Laboratory data

formula & method & size of the valence band offset [eV] \\
\hline
Ge ((110) face, Ge grown on GaAs, with GaAs, Ge's edge is higher) & experiment & 0.56 \\
GaAs ((001) face, GaAs grown on Ge(001), with Ge) & experiment & 0.17 \\
Si3N4 (amorphous, film, both layers hydrogenated amorphous, approximate, with Si) & experiment & 1.2 \\
Al2O3 (film, on H-terminated p-Si(100), with Si, Si's edge is higher) & experiment & 3 \\
Al0.48In0.52As (with Ga0.47In0.53As, Ga0.47In0.53As's edge is higher, 300 K) & experiment & 0.21 \\
In0.18Ga0.82Sb (film, strained layer, from well-thickness dependence of emission with square-well model, with GaSb) & experiment & 0.037 \\
SiO2 (amorphous, film, (100) face, ultraclean oxide on Si(100), annealed in N2 at 800 C, with Si) & experiment & 5.1 \\
ZnSnP2 (staggered gaps, with GaAs) & experiment & 0.13 \\
Si (with HfO2, Si's edge is higher) & experiment & 2.5 \\
SnO2 (with In2O3) & experiment & 0 \\
SiO2 (amorphous, film, (111) face, face is that of the Si substrate, with Si, Si's edge is higher) & experiment & 4.4 \\
InP (Ge overlayer on f substrate, with Ge, Ge's edge is higher) & experiment & 0.64 \\
Al2O3 (film, ALD film, with GaN, GaN's edge is higher) & experiment & 1.2 \\
GaAs ((111) face, As-face (1x1) GaAs substrate, 18 A epitaxial Ge, with Ge) & experiment & 0.67 \\
CdTe (film, zincblende, textured CdTe(111) film on MoTe2(0001), with MoTe2, MoTe2's edge is higher) & experiment & 0.03 \\
AlAs (approximate value, MBE grown, with GaAs) & experiment & 0.5 \\
InN ((0001) face, wurtzite, In/Ga-polar, includes polarization effects, with GaN, InN's edge is higher) & experiment & 1 \\
GaSb ((110) face, amorphous Ge on GaSb(110), staggered gaps, with Ge) & experiment & 0.2 \\
GaAs (approximate value, with HfO2, GaAs's edge is higher) & experiment & 2 \\
GaN ((0001) face, sputtered polycrystalline ZnO on GaN(0001), type II, higher oxygen, with ZnO) & experiment & 0.6 \\
CuInSe2 (chalcopyrite, with ZnS) & experiment & 1.4 \\
InAs (with GaAs) & experiment & 0.17 \\
AlN (film, wurtzite, AlN grown on GaN, c-plane sapphire substrate, with GaN, GaN's edge is higher) & experiment & 0.6 \\
GaAs ((100) face, GaAs deposited on InAs(100), with InAs, InAs's edge is higher) & experiment & 0.17 \\